compound & method & refractive index \\
\hline
Pb3O4 (powder, at 589 nm, pigment) & experiment & 2.42 \\
Ag3AsS3 (at 670.8 nm, proustite, along c, 298 K) & experiment & 2.711 \\
Tl2H4(SO4)3 (at 589 nm, only one index listed) & experiment & 1.619 \\
Mg3(PO4)2(H2O)8 (at 589 nm, middle principal value) & experiment & 1.52 \\